Reported measurements

Fe3Pt (Pm-3m, Cu3Au type, ordered state) by measurement -> magnetic order ferromagnetic
ErAs (film, ferromagnetic {111} sheets, alternately aligned) by measurement -> magnetic order antiferromagnetic
NaFeAs (collinear, coexists with superconductivity) by measurement -> magnetic order antiferromagnetic
GdCu5 by measurement -> magnetic order antiferromagnetic
CoO (fcc magnetic ion lattice) by measurement -> magnetic order antiferromagnetic
Ba2Zn2Fe12O22 (Y-type) by measurement -> magnetic order ferrimagnetic
NaO2 (one crystalline form only) by measurement -> magnetic order antiferromagnetic
PrBa2Cu3O7 by measurement -> magnetic order antiferromagnetic
Nd0.2Sr0.8MnO3 (perovskite, C-type, insulating) by measurement -> magnetic order antiferromagnetic
(Fe0.25Ni0.75)75P16B6Al3 (amorphous) by measurement -> magnetic order ferromagnetic
La2CuO4 (K2NiF4 type) by measurement -> magnetic order antiferromagnetic
NaOsO3 (Pnma, GdFeO3 type perovskite, G-type) by measurement -> magnetic order antiferromagnetic
La2CuO4 (oxygen stoichiometric) by measurement -> magnetic order antiferromagnetic
MnSb (pyrrhotite type) by measurement -> magnetic order ferromagnetic
La0.5Ca0.5MnO3 (CE-type, charge-ordered) by measurement -> magnetic order antiferromagnetic
CsMnBr3 (P63/mmc, hexagonal, helical) by measurement -> magnetic order antiferromagnetic
Fe2O3 (hematite, canted, weak ferromagnetism) by measurement -> magnetic order antiferromagnetic
LaCrO3 (perovskite, G-type) by measurement -> magnetic order antiferromagnetic
Co2PO4F by measurement -> magnetic order antiferromagnetic
RbO2 (very probable) by measurement -> magnetic order antiferromagnetic
Fe0.59Mn0.41 (film, body-centred tetragonal, strained 1.3 nm layers in superlattice with Ir(100), 10 K) by measurement -> magnetic order ferromagnetic
Nd3Co11B4 by measurement -> magnetic order ferromagnetic
CoCO3 (canted, weak spontaneous magnetization) by measurement -> magnetic order antiferromagnetic
Ni0.465Cu0.535 (4.2 K) by measurement -> magnetic order ferromagnetic